Experimental results

## Fe2(SO4)3(H2O)7.5 (kornelite)
Measured results
density: 2.306 g/cm³

## HfNbMoTaTiZr (bcc)
Measured results
density: 9.9 g/cm³

## Cu2(AsO4)(OH) (olivenite)
Measured results
density: 4.2 g/cm³

## BaFe18O27 (P63/mmc, W-type hexaferrite, X-ray density)
Measured results
density: 5.31 g/cm³

## ZrSiO4 (I41/amd, zircon, natural placer mineral)
Measured results
density: 4.7 g/cm³

## Na2ZrSi3O9(H2O)3 (hilairite)
Measured results
density: 2.72 g/cm³

## Bi12Cl14 (Pnnm, directly measured density)
Measured results
density: 6.54 g/cm³

## Na2S2O7 (P-1)
Measured results
density: 2.658 g/cm³

## Fe(SO4)(OH)(H2O)2 (P21/m, butlerite, from X-ray cell)
Measured results
density: 2.596 g/cm³

## NiTi (near-equiatomic alloy)
Measured results
density: 6.45 g/cm³

## B (β-rhombohedral)
Measured results
density: 2.356 g/cm³

## SrSi
Measured results
density: 3.47 g/cm³

## Gd3Fe5O12 (Ia-3d, garnet)
Measured results
density: 6.46 g/cm³

## FeSe2 (Pa-3, dzharkenite, pyrite type, from X-ray cell)
Measured results
density: 7.34 g/cm³

## DyBr3 (rhombohedral)
Measured results
density: 4.78 g/cm³

## Ca10(PO4)6F2 (fluorapatite, 298 K)
Measured results
density: 3.2 g/cm³

## PuO2
Measured results
density: 11.5 g/cm³

## Bi2Sr2CaCu2O8 (Bi-2212, approximate value)
Measured results
density: 6.5 g/cm³

## MoSe2 (hexagonal, 298 K)
Measured results
density: 6.9 g/cm³

## Ag5Te3 (P6/mmm, stuetzite)
Measured results
density: 8.18 g/cm³

## W2C (hexagonal)
Measured results
density: 17.2 g/cm³

## Be2(OH)BO3 (Pbca, hambergite)
Measured results
density: 2.359 g/cm³

## BiTe (tsumoite, hexagonal)
Measured results
density: 8.16 g/cm³

## Mg2Sn (415 K)
Measured results
density: 3.527 g/cm³